Researchers measured Cs2PaF7 (K2PaF7 type) and found that its unit cell is a = 14.94 Å, b = 7.27 Å, c = 8.27 Å. When Er (P63/mmc, hcp, 298 K) is measured, the unit cell is a = 3.56 Å, c = 5.59 Å. Researchers measured YPt2 (Fd-3m, MgCu2 type (C15)) and found that its unit cell is a = 7.59 Å. Researchers measured BaPtSb (P-6m2, ordered AlB2 type) and found that its unit cell is a = 4.54 Å, c = 4.88 Å. When Mo5N6 (P63/m, hexagonal) is measured, the unit cell is a = 4.89 Å, c = 11.06 Å. Researchers measured Na4P4O8S4(H2O)6 (triclinic cell) and found that its unit cell is a = 8.81 Å, b = 9.31 Å, c = 14.26 Å. Researchers measured ZrO2 (monoclinic (baddeleyite), 298 K) and found that its unit cell is b = 5.23 Å. Researchers measured ThCr2Si2 (I4/mmm, ThCr2Si2 type) and found that its unit cell is a = 4.04 Å, c = 10.58 Å. When Si (cubic, 769 K) is measured, the unit cell is a = 5.44 Å. Researchers measured Co1.5Mg0.5TiO4 (Fd-3m, spinel) and found that its unit cell is a = 8.45 Å. Researchers measured Zr2N0.86H0.76 (P-3m1, powder, α', anti-CdI2 type, quenched from 1000 °C) and found that its unit cell is a = 3.27 Å, c = 5.32 Å. Researchers measured TbVO3 (orthorhombic perovskite, Pbnm, 298 K) and found that its unit cell is a = 5.32 Å, b = 5.62 Å, c = 7.61 Å. When NdNi4B (orthorhombic, 300 K) is measured, the unit cell is a = 5.05 Å, b = 6.97 Å, c = 26.25 Å. When TiFe (Pm-3m, powder, CsCl type, nanocrystalline, mechanically alloyed and annealed at 700 C) is measured, the unit cell is a = 2.97 Å. Researchers measured CaCu5 (P6/mmm, Zn5Ca type) and found that its unit cell is a = 5.1 Å, c = 4.08 Å. When Pt4Y5 is measured, the unit cell is a = 7.46 Å, b = 14.55 Å, c = 7.52 Å.